As measured, FeOOH (P-3m1, feroxyhyte (δ)) is found to have a unit cell of a = 2.95 Å, c = 4.56 Å.